By experiment, one obtains for Ca4Al6Si6O24CO3 (meionite) a birefringence of 0.039.
Measurements on CuGaSe2 (ne > no) yield a birefringence of 0.007.
Measurements on BaTiO3 (at 650 nm) yield a birefringence of 0.064.
Measurements on Fe3(PO4)2(H2O)8 (at 589 nm, vivianite) yield a birefringence of 0.062.
By experiment, one obtains for FeCO3 (at 589 nm, siderite) a birefringence of 0.234.
Measurements on Al2SiO5 (kyanite, average value for the natural mineral) yield a birefringence of 0.0165.
By experiment, one obtains for Fe2SiO4 (Pnma, at 589 nm, fayalite, gamma minus alpha) a birefringence of 0.05.
Measurements on Al2O3 (R-3c, at 1.499e+06 nm, sapphire, at 200 GHz) yield a birefringence of 0.33892.
Measurements on CaMg(CO3)2 (at 589 nm, dolomite, maximum birefringence) yield a birefringence of 0.179.
By experiment, one obtains for Al2SiO4F2 (at 589 nm, topaz, maximum birefringence) a birefringence of 0.01.
By experiment, one obtains for Ag3AsS3 (proustite, approximate, over most of transmission band, negative uniaxial) a birefringence of 0.2.
Measurements on K2Mg(SO4)2(H2O)4 (at 589 nm, leonite) yield a birefringence of 0.007.